Measured properties

Experiments find that NiCl2 (fit to data above 0 C) has a Curie-Weiss temperature of 77.6 K.
Experiment gives MgCr2O4 a Curie-Weiss temperature of -350 K.
Experiment gives CoBr2 (powder) a Curie-Weiss temperature of -20 K.
Experiments find that Li5OsO6 (C2/m) has a Curie-Weiss temperature of -34 K.
Experiment gives Co2ZrAl (Fm-3m, L2_1) a Curie-Weiss temperature of 190 K.
Experiments find that DyRhIn5 (P4/mmm, HoCoGa5 type, Curie-Weiss fit above 150 K, 0.1 T, along [001]) has a Curie-Weiss temperature of 9.6 K.
Experiments find that HoCu4Al (P6/mmm, CaCu5 type) has a Curie-Weiss temperature of 12 K.
Experiment gives MnCO3 a Curie-Weiss temperature of -64.5 K.